Values from experiment

Fe3Si (film, approximate, polycrystalline, sputtered at low rate, 298 K) | measured | saturation magnetisation 1.16 T
Rb2CrCl3Br | measured | saturation magnetisation 0.225 T
MgFe2O4 (spinel, 298 K) | measured | saturation magnetisation 0.138 T
Ni | measured | saturation magnetisation 0.6556 T
Fe (298 K) | measured | saturation magnetisation 2.158 T
MnBi (P63/mmc, α (low-temperature phase), 300 K) | measured | saturation magnetisation 0.91 T
Fe22Ni78 (saturation flux density, quasi-static, 300 K) | measured | saturation magnetisation 1.08 T
MnBi (P63/mmc, film, NiAs-type low-temperature phase, unalloyed film, perpendicular anisotropy, 298 K) | measured | saturation magnetisation 0.83 T
(NiO)0.249(ZnO)0.249(Fe2O3)0.502 (ceramic, spinel, 3.2% porosity, not corrected, fired at 1450 C, 298 K) | measured | saturation magnetisation 0.478 T
Mn0.62Zn0.38Fe2O4 (ceramic, saturation induction, sintered density 4.9 g/cm3) | measured | saturation magnetisation 0.47 T
BiFeO3 (film, approximate, epitaxial film of an antiferromagnet, 298 K) | measured | saturation magnetisation 0.0013 T
Fe2O3 (hematite, approximate; parasitic ferromagnetism of antiferromagnet) | measured | saturation magnetisation 0.00276 T